Measured properties

In the laboratory, NdCl3(H2O)6 shows a unit cell of a = 9.72 Å, b = 6.6 Å.
According to lab measurements, SiO2 (Fd-3m, β-cristobalite, 673 K) has a unit cell of a = 7.136 Å.
According to lab measurements, Ge (Ia-3, BC8, metastable, recovered from high pressure, 298 K) has a unit cell of a = 6.932 Å.
According to lab measurements, Ga3Pt5 (Ga3Pt5 type) has a unit cell of a = 8.047 Å, b = 3.956 Å, c = 7.455 Å.
In the laboratory, Ca5(Si6O16)(OH)2(H2O)7 (tobermorite 14A, monoclinic, unique axis c, gamma 123.25 deg) shows a unit cell of a = 6.735 Å, b = 7.425 Å, c = 27.987 Å.
In the laboratory, NbO2F (Pm-3m, cubic ReO3 structure) shows a unit cell of a = 3.902 Å.
In the laboratory, Pb5Sb8S17 (plagionite) shows a unit cell of b = 11.866 Å.
In the laboratory, CaSO4(H2O)2 (gypsum) shows a unit cell of a = 5.679 Å, b = 15.202 Å, c = 6.522 Å.